Researchers measured Cr (293 K) and found that its resistivity is 12 μΩ cm.
When Mo (film, thin-film busline, above bulk value) is measured, the resistivity is 13 μΩ cm.
When Pb (electrical conductivity, 298 K) is measured, the resistivity is 22 μΩ cm.
When Sb (along c, 298 K) is measured, the resistivity is 36 μΩ cm.
Researchers measured Pt0.7609Ru0.2391 and found that its resistivity is 46 μΩ cm.
When Pt (annealed at 1000 C, 373 K) is measured, the resistivity is 14 μΩ cm.
When W (body-centered cubic) is measured, the resistivity is 5.5 μΩ cm.
When Ti (293 K) is measured, the resistivity is 49 μΩ cm.
Researchers measured Sm (293 K) and found that its resistivity is 86 μΩ cm.
When Be (273 K) is measured, the resistivity is 3 μΩ cm.
When Ta (beta, 298 K) is measured, the resistivity is 180 μΩ cm.
When Ni (Fm-3m, fcc, 293 K) is measured, the resistivity is 6.9 μΩ cm.
When Ni (800 K) is measured, the resistivity is 36 μΩ cm.
When Re (2985 K) is measured, the resistivity is 134 μΩ cm.
Researchers measured Cu0.9903Zn0.0097 (400 K) and found that its resistivity is 2.7 μΩ cm.
Researchers measured Na (bulk, 293 K) and found that its resistivity is 4.8 μΩ cm.